{"formula": "CoSb3 (skutterudite, shorter side of Sb4 rectangle, for Sb-Sb)", "source": "measured", "bond length [Å]": 2.9}
{"formula": "BaCrO3 (R-3m, 27R, Cr(5)-O(5), for Cr-O)", "source": "measured", "bond length [Å]": 1.987}
{"formula": "H2Sb2O6(H2O) (Fd-3m, cubic, for Sb-O)", "source": "measured", "bond length [Å]": 1.971}
{"formula": "CuO (tenorite, for Cu-O)", "source": "measured", "bond length [Å]": 1.95}
{"formula": "Fe3(PO4)2(H2O)1 (mean over PO4 tetrahedra, for P-O)", "source": "measured", "bond length [Å]": 1.545}
{"formula": "LiAlB2O5 (C2/c, powder, shortest of several, Li1 site, for Li-O)", "source": "measured", "bond length [Å]": 1.923}
{"formula": "Li2O (for Li-O)", "source": "measured", "bond length [Å]": 2}
{"formula": "Mg2SiO4 (Fd-3m, gamma (spinel), mean of four bonds, tetrahedral Si site, for Si-O)", "source": "measured", "bond length [Å]": 1.655}
{"formula": "CuAl(AsO4)O (urusovite, shortest of five Cu-O distances in CuO5 pyramid, for Cu-O, 300 K)", "source": "measured", "bond length [Å]": 1.959}
{"formula": "Sr2As2O7 (P41, shortest Sr-O, Sr(2)-O(10) site pair, for Sr-O, 296 K)", "source": "measured", "bond length [Å]": 2.442}
{"formula": "Mg2.11Al0.31Fe0.53Ti0.05Sb0.01BO5 (Pbam, ludwigite, for B-O)", "source": "measured", "bond length [Å]": 1.381}
{"formula": "BaCrO3 (R-3m, 27R, Cr(1)-O(1), for Cr-O)", "source": "measured", "bond length [Å]": 1.927}
{"formula": "FeI2 (CdX2 type (layered), for Fe-I)", "source": "measured", "bond length [Å]": 2.88}
{"formula": "N2O4 (cubic, for N-O, 20 K)", "source": "measured", "bond length [Å]": 1.1893}
{"formula": "Xe (Fm-3m, fcc, for Xe-Xe, 4 K)", "source": "measured", "bond length [Å]": 4.335}
{"formula": "BaCeO3 (perovskite, for Ce-O)", "source": "measured", "bond length [Å]": 2.19}
{"formula": "Yb2Si2O7 (mean over SiO4 tetrahedra, for Si-O)", "source": "measured", "bond length [Å]": 1.626}
{"formula": "CaTaO2N (Pnma, powder, orthorhombic perovskite, mixed O/N site, middle two of six bonds, for Ta-(O,N))", "source": "measured", "bond length [Å]": 2.026}
{"formula": "NbOPO4 (P4/n, tetragonal, shortest of six Nb-O distances in distorted octahedron, for Nb-O)", "source": "measured", "bond length [Å]": 1.78}
{"formula": "La (hexagonal (α), for La-La)", "source": "measured", "bond length [Å]": 3.71}
{"formula": "PbMo6S8 (average M-M distance within the M6 cluster, for Mo-Mo)", "source": "measured", "bond length [Å]": 2.702}
{"formula": "NiP2 (within P chains, for P-P)", "source": "measured", "bond length [Å]": 2.22}
{"formula": "Cs2Mo6Cl8Br6 (for Mo-Mo)", "source": "measured", "bond length [Å]": 2.62}
{"formula": "Zr0.82Y0.18O1.91 (cubic, for Y-O)", "source": "measured", "bond length [Å]": 2.31}
{"formula": "(NH4)2Cu(H2O)6(SO4)2 (to H2O, middle pair of distorted octahedron, for Cu-O)", "source": "measured", "bond length [Å]": 2.08}
{"formula": "CaCO3 (Pnma, aragonite, shortest of nine Ca-O distances, for Ca-O)", "source": "measured", "bond length [Å]": 2.414}
{"formula": "Cu (fcc, for Cu-Cu, 298 K)", "source": "measured", "bond length [Å]": 2.55}
{"formula": "CsH3(SeO3)2 (phase I, O(4)-H(4), for O-H, 298 K)", "source": "measured", "bond length [Å]": 1.011}
{"formula": "Zr70Pd30 (amorphous, for Pd-Pd)", "source": "measured", "bond length [Å]": 3.07}
{"formula": "Nb3Br8 (β, within Nb3 cluster, for Nb-Nb)", "source": "measured", "bond length [Å]": 2.88}
{"formula": "CsH (Fm-3m, rock-salt, for Cs-H)", "source": "measured", "bond length [Å]": 3.19}
{"formula": "BaVS3 (P63/mmc, hexagonal, shorter of two Ba-S distances, for Ba-S)", "source": "measured", "bond length [Å]": 3.36}